compound, source, unit cell
"InAs0.051Sb0.949 (film, melt-epitaxy grown thick epilayer)", lab-measured, a = 6.46 Å
"ThMg2 (P63/mmc, α, MgNi2 type)", lab-measured, "a = 6.09 Å, c = 19.64 Å"
"MoSi2 (I4/mmm, C11b)", lab-measured, "a = 3.21 Å, c = 7.84 Å"
UAl4 (D1b), lab-measured, "a = 4.42 Å, b = 6.3 Å"
(CaAl2Si2O8)3(CaSO4) (tetragonal), lab-measured, "a = 12.19 Å, c = 7.6 Å"
Cu3AsS4, lab-measured, b = 7.43 Å
"NpC (Fm-3m, NaCl type)", lab-measured, a = 5 Å
"Nd0.18Gd0.18Ca0.518Sr0.122MnO3 (polycrystal, orthorhombic)", lab-measured, "a = 5.36 Å, b = 5.38 Å, c = 7.57 Å"